Cr (from low-temperature heat capacity, calorimetric) | lab-measured | Debye temperature 630 K
Al (elastic) | lab-measured | Debye temperature 402 K
Se (hexagonal, low-temperature value) | lab-measured | Debye temperature 150 K
C (Fd-3m, diamond, not from elastic moduli) | lab-measured | Debye temperature 2246 K
La (β, low temperature limit) | lab-measured | Debye temperature 142 K
W (at T about half the Debye temperature, calorimetric) | lab-measured | Debye temperature 315 K
Cu (Debye curve matched to heat capacity at half of 3R, calorimetric) | lab-measured | Debye temperature 315 K
Pb | lab-measured | Debye temperature 86 K
As2O5 (for T near half the Debye temperature, calorimetric) | lab-measured | Debye temperature 240 K
La2CuO4 (from T^3 term, calorimetric) | lab-measured | Debye temperature 460 K
C (diamond, low-temperature limit, near 0 K, calorimetric) | lab-measured | Debye temperature 2230 K
NaF (measured at about half the Debye temperature) | lab-measured | Debye temperature 492 K